Laboratory data

- KCl (Fm-3m, rocksalt, 298 K): thermal conductivity (measured) 0.071 W/(cm K)